- Mg1.2Fe1.6Ti0.2O4 (Fd-3m, polycrystal, spinel, quenched from 900 C): saturation moment per atom (measured) 0.229 μB
- Y3Co11B4 (at 14 T, 4.2 K): saturation moment per atom (measured) 0.263 μB
- NdFe10SiC0.5 (spontaneous magnetization at 300 K, 300 K): saturation moment per atom (measured) 0.672 μB
- Ni (fcc): saturation moment per atom (measured) 0.606 μB
- Co0.2Zn0.8Fe2O4 (extrapolated to 0 K and infinite field, 0 K): saturation moment per atom (measured) 0.58 μB
- GdNi5: saturation moment per atom (measured) 1.13 μB
- Pr2Co14Mn3 (77 K): saturation moment per atom (measured) 1.46 μB
- GdCo10Fe2B6 (R-3m, at 10 T, 17 K): saturation moment per atom (measured) 0.0521 μB
- Sr1.85Ce0.15FeMoO6 (I4/m, polycrystal, tetragonal double perovskite, 100 K): saturation moment per atom (measured) 0.253 μB
- DyCo3B2 (extrapolated to 14 T, 5 K): saturation moment per atom (measured) 1.48 μB
- Ag2NiAlF7 (spontaneous moment, extrapolated to 0 K): saturation moment per atom (measured) 0.00755 μB
- TbCo3FeB: saturation moment per atom (measured) 0.683 μB